Measured properties

By experiment, one obtains for I2 (A14, for I-I, 293 K) a bond length of 2.71 Å. By experiment, one obtains for Cs8Mo30S32 (R-3, within Mo(3) triangle, for Mo-Mo) a bond length of 2.663 Å. By experiment, one obtains for Si0.5C0.5 (amorphous, film, PECVD film from SiH4/CH4/H2, Gaussian fit of first RDF peak, for C-C) a bond length of 1.45 Å. Measurements on Fe (Fm-3m, γ, fcc, A1, high-temperature phase, stable above 1184 K, for Fe-Fe) yield a bond length of 2.579 Å. By experiment, one obtains for Te4O9 (Te(IV) site, third of four bonds, for Te-O) a bond length of 2.02 Å. Measurements on TiO2 (P42/mnm, rutile, four shorter bonds of the octahedron, for Ti-O) yield a bond length of 1.944 Å. By experiment, one obtains for (NO)2Sc(NO3)5 (to bidentate nitrates, for Sc-O) a bond length of 2.283 Å. Measurements on As (amorphous, for As-As) yield a bond length of 2.49 Å.